formula	Vickers hardness (experimental) [kgf/mm²]
Pt0.947W0.053 (annealed)	150
TiN (HV0.05)	2300
ZrN	1480
Co (vacuum-melted or hot-rolled powder-metallurgical metal)	215